Reported measurements

[lab-measured] TbSb (MnO-type spin structure, spins along [111]): magnetic order = antiferromagnetic